Laboratory data

By experiment, one obtains for Rh (at 579 nm, bulk sample) a refractive index of 1.5. By experiment, one obtains for TiO2 (film, at 530 nm, evaporated from TiO, substrate 200 C) a refractive index of 2.3. By experiment, one obtains for Na0.4Ca0.6Al1.6Si2.4O8 (at 589 nm, low-temperature plagioclase (labradorite), middle principal value) a refractive index of 1.6. Measurements on Fe(SO4)(OH)(H2O)5 (R-3, at 589 nm, fibroferrite, in the basal plane) yield a refractive index of 1.5. Measurements on SrMoO4 (I41/a, approximate, Pr-doped laser crystal, along c) yield a refractive index of 1.9. By experiment, one obtains for Al2O3 (sapphire, Cr- or Ti-doped laser host, typical value) a refractive index of 1.8. Measurements on Cu (film, at 650 nm, vacuum-deposited thin film) yield a refractive index of 0.14. By experiment, one obtains for K2Na4Ca3Ti2Be4Si12O38 (Fddd, odintsovite, white light, greatest principal value) a refractive index of 1.7. By experiment, one obtains for KNaCuSi4O10 (P-1, at 589 nm, litidionite, middle principal value) a refractive index of 1.6. By experiment, one obtains for YbF3 (at 2200 nm, probably evaporated film) a refractive index of 1.5. Measurements on CsBr (at 10600 nm) yield a refractive index of 1.7. Measurements on Nd2(SO4)3(H2O)5 (at 589 nm, least principal value) yield a refractive index of 1.6. By experiment, one obtains for KCa4FSi8O20(H2O)8 (apophyllite, Li light, optically negative sample, in the basal plane) a refractive index of 1.5. By experiment, one obtains for BeO (P63mc, at 589 nm, bromellite, along c) a refractive index of 1.7. By experiment, one obtains for PbTiO3 (at 488 nm, along c, 298 K) a refractive index of 2.8. Measurements on Ca(B(OH)4)2(H2O)2 (P2/c, at 589 nm, hexahydroborite, least principal value) yield a refractive index of 1.5. Measurements on Fe3(PO4)2(OH)2 (P21/c, at 589 nm, barbosalite, middle principal value) yield a refractive index of 1.8. Measurements on LiInS2 (at 425 nm, as-grown, greatest principal value) yield a refractive index of 2.4. By experiment, one obtains for K5(UO2)2F9 (at 589 nm, middle principal value) a refractive index of 1.5. By experiment, one obtains for Na2(UO2)2(AsO4)2(H2O)8 (at 589 nm, in the basal plane) a refractive index of 1.6. Measurements on B(OH)3 (at 589 nm, sassolite, greatest principal value) yield a refractive index of 1.5. Measurements on KCl (Fm-3m, at 394.415 nm, sylvite, in air) yield a refractive index of 1.5. Measurements on K3NaFeCl6 (R-3c, at 589 nm, rinneite, along c) yield a refractive index of 1.6. Measurements on SiO2 (quartz, visible light, exact wavelength uncertain, along c) yield a refractive index of 1.6.